Fe0.999987Bi0.000013 (for Fe, 1023 to 1163 K) | measured | diffusion prefactor D0 3.65 cm²/s